Experimental results

Sr0.75Ba0.25Nb2O6 (tetragonal) by measurement -> unit cell a = 12.43 Å, c = 3.91 Å
Y0.88Th0.12B6 (cubic) by measurement -> unit cell a = 4.1 Å